Experiments find that Bi (approximate) has a melting point of 269.2 °C.